Experimental results

BaI2 (298 K) | experimental | formation enthalpy -602 kJ/mol
TaCl5 (monoclinic, 298 K) | experimental | formation enthalpy -859 kJ/mol
TaF5 (monoclinic, 298 K) | experimental | formation enthalpy -1903.7 kJ/mol
La6WO12 | experimental | formation enthalpy -6412 kJ/mol
Ca2SiO4 (olivine, 298 K) | experimental | formation enthalpy -2328.4 kJ/mol
SiC (298 K) | experimental | formation enthalpy -65.3 kJ/mol
BeO (α, 298 K) | experimental | formation enthalpy -598.73 kJ/mol
H2PtCl6(H2O)6 | experimental | formation enthalpy -2371.1 kJ/mol
AsI3 | experimental | formation enthalpy -62 kJ/mol
WOF4 (monoclinic) | experimental | formation enthalpy -1445 kJ/mol
ThO2 (Fm-3m, fluorite, 298 K) | experimental | formation enthalpy -1231 kJ/mol
CuO (tenorite, 298.15 K) | experimental | formation enthalpy -157.32 kJ/mol